## CdSe
Measured results
zone-centre LO phonon: 26.3 meV

## TlBr (from hot-exciton oscillation period, 1.8 K)
Measured results
zone-centre LO phonon: 14.5 meV